- Mg3Al2(SiO4)3 (at 589 nm, pyrope): refractive index (lab-measured) 1.713
- Si (Fd-3m, at 590 nm, diamond, 300 K): refractive index (lab-measured) 3.97
- Na2Mg2Si2O7 (at 589 nm, least principal value): refractive index (lab-measured) 1.641
- ZnSiF6(H2O)6 (at 589 nm, hexagonal, along c): refractive index (lab-measured) 1.3956
- ZnSe (at 587 nm, 300 K): refractive index (lab-measured) 2.627
- MgHPO4(H2O)3 (at 589 nm, newberyite, least principal value, 298 K): refractive index (lab-measured) 1.514
- ZrO2 (visible): refractive index (lab-measured) 2.15
- Na6H2Ti(SiO3)6 (at 589 nm, kazakovite, along c): refractive index (lab-measured) 1.625
- (NH4)3NbO8 (least principal value): refractive index (lab-measured) 1.613
- Gd3Ga5O12 (Ia-3d, at 589 nm, garnet): refractive index (lab-measured) 1.95
- Na0.2Ca0.8Al1.8Si2.2O8 (at 589 nm, bytownite, least principal value): refractive index (lab-measured) 1.569
- CdSe (infrared transparency range): refractive index (lab-measured) 2.5
- Na4P2O7(H2O)10 (at 671 nm, least principal value): refractive index (lab-measured) 1.447
- Ca3(SiO3OH)2(H2O)2 (at 589 nm, afwillite, least principal value): refractive index (lab-measured) 1.616
- Sb2S3 (at 589 nm, orthorhombic, least principal value, 298 K): refractive index (lab-measured) 3.194
- BaTiO3 (at 600 nm, along c): refractive index (lab-measured) 2.38